Measured properties

composition	superconducting temperature (measured) [K]
Pb90Cu10 (amorphous, film)	6.5
LaGe1.7 (ThSi2 type)	2
Nb0.236Ti0.661Zr0.103 (Im-3m, β (bcc))	7.7
Nb5Pt3 (P42/mnm, D8_b (sigma, FeCr type))	3.73
Nb3Sn0.81Al0.19 (Pm-3n, Cr3Si type)	14.6
SrTiO3 (1e+20 carriers per cm³, doped, carrier density approximate)	0.47
Al5Nb44V5Zr31Ti15 (Im-3m, polycrystal, bcc, arc-melted, nominal composition)	6.98
La2Ba2CaCu5O9 (slight oxygen excess)	79
Cd (P63/mmc, hcp)	0.515
V3Ga (Pm-3n, A15, order parameter 0.95, quenched from 1250 °C)	13.8
AuSb2 (Pa-3, C2)	0.58
V3Si (A15)	16.8
La2Rh3Si5 (oI40)	4.45
Nb0.85Mo0.15 (Im-3m, bcc)	5.85
Mo77Si23 (Pm-3n, A15)	1.7
Ba2Ca3Cu5O11 (Cu-1234, highest reported, optimized doping, nominal oxygen content)	117